Experimental results

composition	Vickers hardness (lab-measured) [kgf/mm²]
Ag (polycrystal, high purity)	35
Er (P63/mmc, hcp)	44